U2PtC2 has a band gap of 0 eV. It is a metal. USb has no band gap: it is a metal.